Measured properties

Q: What Néel temperature has been measured for KDy(MoO4)2?
A: 1 K.

Q: What Néel temperature has been measured for DyFeO3 (perovskite, rare-earth sublattice ordering, not Fe)?
A: 3.7 K.